## Al2O3 (ruby, ruby, 0.05 wt% Cr, 293 K)
Lab-measured results
density: 3.98 g/cm³